Measured properties

- Fe80P13C7 (amorphous): spin-wave stiffness (measured) 98 meV Å²
- CoS2 (Pa-3, pyrite, along [001], 78 K): spin-wave stiffness (measured) 105 meV Å²
- Co2MnAl: spin-wave stiffness (measured) 140 meV Å²
- Fe0.53Co0.47 (bcc): spin-wave stiffness (measured) 800 meV Å²
- Co75B10Si15 (amorphous): spin-wave stiffness (measured) 198 meV Å²
- LaCo13 (amorphous): spin-wave stiffness (measured) 491 meV Å²
- Fe0.550Ni0.450: spin-wave stiffness (measured) 170.4 meV Å²
- Fe75B10Si15 (amorphous): spin-wave stiffness (measured) 220 meV Å²
- Fe70Cr10P13C7 (amorphous): spin-wave stiffness (measured) 60 meV Å²
- Fe (ground state, T = 0 coefficient D0): spin-wave stiffness (measured) 314 meV Å²
- Fe75P16B6Al3 (amorphous): spin-wave stiffness (measured) 134 meV Å²
- Ni (D0, low-temperature limit): spin-wave stiffness (measured) 362 meV Å²
- Co2FeSi: spin-wave stiffness (measured) 715 meV Å²
- Fe (bcc): spin-wave stiffness (measured) 314 meV Å²
- Fe: spin-wave stiffness (measured) 344 meV Å²
- Co (295 K): spin-wave stiffness (measured) 500 meV Å²
- Ni: spin-wave stiffness (measured) 400 meV Å²
- Fe20Ni60B19P1 (amorphous): spin-wave stiffness (measured) 80 meV Å²
- Cu2MnAl (Heusler, average over three directions, 4.2 K): spin-wave stiffness (measured) 170 meV Å²
- Ni (approximate value): spin-wave stiffness (measured) 500 meV Å²
- Fe (Im-3m, film, bcc, 290 K): spin-wave stiffness (measured) 284 meV Å²